| formula | core-level binding energy [eV], experimental |
|---|---|
| SiC (amorphous, film, C 1s, C-Si component, polished surface, for C) | 283.4 |
| In2O3 (1s, C 1s = 284.6 eV reference, for O) | 530.1 |
| SiO2 (amorphous, film, Si 2p, layer on Si, for Si) | 103.4 |
| CaCl2 (3p, for Ca) | 25 |
| PbSe (4f, species in wear transfer film, C 1s at 284.8 eV, for Pb) | 137.4 |
| CsI (5s1/2, for Cs) | 23.6 |
| Tb(OH)3 (4f, ionization energy from vacuum level, main peak, for Tb) | 18.1 |
| Fe (2p3/2, for Fe) | 706.9 |
| Yb2(SO4)3(H2O)8 (4f, ionization energy from vacuum level, higher-energy peak, for Yb) | 18.4 |
| Sb2O3 (3d3/2, for Sb) | 539 |
| TiO (film, Ti 2p3/2, minor component of passive oxide layer on Ti6Al4V film, for Ti) | 454.8 |
| Cs (3d5/2, for Cs) | 726.6 |
| TiO2 (film, 2p3/2, oxide on Ti worn at room temperature, possibly slightly substoichiometric, for Ti) | 458.4 |
| CeCO3F (bastnaesite, O 1s; natural La-bearing mineral, for O) | 531.68 |
| ZnO (film, O 1s, lattice oxygen, C 1s at 284.8 eV, for O, 298 K) | 530.1 |
| MoO3 (3d5/2, for Mo) | 232.65 |
| TiO2 (P42/mnm, rutile, 1s, lattice oxygen component, natural V-bearing rutile, for O) | 530.3 |
| Al (film, Al 2p, metallic traces in sputtered AlN film, for Al) | 72.4 |
| Cu2O (2p3/2, for Cu) | 932.2 |
| GaN (P63mc, film, wurtzite, 3d, relative to valence band maximum, for Ga) | 18 |
| YH2.1 (3p3/2, for Y) | 300.1 |
| AuAl2 (N7 (4f7/2) level, relative to Rh M5 at 306.6 eV, for Au) | 84.5 |
| CuCl (2p3/2, for Cu) | 932.2 |
| Al2O3 (γ, 1s, C 1s at 284.8 eV, for O) | 530.6 |
| PdCl2 (Pd 3d5/2, C 1s reference 285.0 eV, for Pd) | 338.1 |
| Pt(NH3)4Cl2 (Pt 4f7/2, for Pt) | 73.6 |
| FeOOH (amorphous, film, 2p3/2, for Fe) | 712.5 |
| CdO (Cd 4d, for Cd) | 11 |
| SiC (Si 2p3/2, carbide component, as-received wafer, for Si) | 101 |
| Fe3O4 (film, magnetite, O 1s, lattice oxygen, laser-formed oxide layer on steel with hematite traces, for O) | 530.3 |
| YbF3 (4f, ionization energy from vacuum level, higher-energy peak, for Yb) | 20.5 |
| La0.95Ce0.05MnO3 (powder, perovskite, O 1s, lattice oxygen; nominal composition, A-site deficient, for O) | 529.5 |